Task: give the experimental result for Al2O3.
Answer: Vickers hardness 20 GPa

Q: What Vickers hardness has been measured for GaN ((0001) face, α, 298 K)?
A: 18 GPa.

Q: What Vickers hardness has been measured for Ta (arc-melted ingot, as cast, 1473 K)?
A: 0.2 GPa.

Task: give the experimental result for Ag (polycrystal, annealed bulk).
Answer: Vickers hardness 0.2 GPa